composition & method & refractive index \\
\hline
NaAl(SO4)2(H2O)12 (at 589 nm, alum, 290 to 301 K) & experiment & 1.4388 \\
HgCl2 (at 589 nm, orthorhombic) & experiment & 1.859 \\
ThO2 (at 589 nm) & experiment & 2.17 \\
KNO3 (middle principal value) & experiment & 1.4988 \\
Mg(OH)2 (at 589 nm, brucite, least principal value) & experiment & 1.575 \\
Cs2Mn(SO4)2(H2O)6 (P21/c, at 670.8 nm, Tutton salt, middle principal value, 298 K) & experiment & 1.4936 \\
ZnS (at 10000 nm, multispectral grade) & experiment & 2.2 \\
Si2N2O (at 589 nm, sinoite, greatest principal value) & experiment & 1.85 \\